ZnS (β) was studied experimentally, and its Knoop hardness equals 178 kgf/mm².
Yb2O3 (cubic) was studied experimentally, and its Knoop hardness equals 650 kgf/mm².
Al2O3 (R-3c, α (sapphire), along c) was studied experimentally, and its Knoop hardness equals 2000 kgf/mm².
MgO was studied experimentally, and its Knoop hardness equals 675 kgf/mm².
Ti ((10-10) face, α, 100 g load, long axis of indenter perpendicular to c, crystal C) was studied experimentally, and its Knoop hardness equals 105 kgf/mm².
As measured, Mo2C (cph (L'_3), 100 g load) is found to have a Knoop hardness of 1520 kgf/mm².
MgAl2O4 (ceramic, spinel, HK0.1 load, dense) was studied experimentally, and its Knoop hardness equals 1700 kgf/mm².
As measured, MnSe ((111) face, along [1-10]) is found to have a Knoop hardness of 57 kgf/mm².
As measured, InI (orthorhombic, 298 K) is found to have a Knoop hardness of 27 kgf/mm².
As measured, B4C (ceramic, seal grade, density 2408 kg/m3) is found to have a Knoop hardness of 2800 kgf/mm².
Al2O3 was studied experimentally, and its Knoop hardness equals 2100 kgf/mm².
SiC (polycrystal, CVD material, 950 g load, 1670 K) was studied experimentally, and its Knoop hardness equals 410 kgf/mm².
As measured, Pd (film, as deposited contact plating) is found to have a Knoop hardness of 260 kgf/mm².
As measured, Cu (bulk, 15 g load) is found to have a Knoop hardness of 99 kgf/mm².
As50S20Se30 (amorphous) was studied experimentally, and its Knoop hardness equals 121 kgf/mm².
SiC (α) was studied experimentally, and its Knoop hardness equals 3500 kgf/mm².
SiC (P63mc, 6H) was studied experimentally, and its Knoop hardness equals 2460 kgf/mm².
As measured, Y3Al5O12 (garnet) is found to have a Knoop hardness of 1220 kgf/mm².
As measured, ThO2 (thorianite, 1923 K) is found to have a Knoop hardness of 70 kgf/mm².
BN (F-43m, cubic) was studied experimentally, and its Knoop hardness equals 4700 kgf/mm².
AgCl0.5Br0.5 was studied experimentally, and its Knoop hardness equals 13 kgf/mm².
Ge (25 g load, orientation-dependent) was studied experimentally, and its Knoop hardness equals 750 kgf/mm².
As measured, SiO2 (quartz, 100 g load) is found to have a Knoop hardness of 820 kgf/mm².
SiC ((0001) face, approximate, indenter along <10-10> or <11-20>) was studied experimentally, and its Knoop hardness equals 2900 kgf/mm².
SiO2 (quartz, 50 g load, along c) was studied experimentally, and its Knoop hardness equals 710 kgf/mm².
As measured, MnSe ((001) face, along [110]) is found to have a Knoop hardness of 43 kgf/mm².
As measured, HfC (ceramic) is found to have a Knoop hardness of 2700 kgf/mm².
ZnSe (ceramic, hot pressed) was studied experimentally, and its Knoop hardness equals 100 kgf/mm².
NH4Cl ((100) face, CsCl type, along [100]) was studied experimentally, and its Knoop hardness equals 9.2 kgf/mm².
As measured, Cr2N (hexagonal, 100 g load) is found to have a Knoop hardness of 1200 kgf/mm².
Mg3Si4O10(OH)2 (talc, average over a range of values) was studied experimentally, and its Knoop hardness equals 21 kgf/mm².
Cu (polycrystal, 50 g load, vacuum-annealed) was studied experimentally, and its Knoop hardness equals 34 kgf/mm².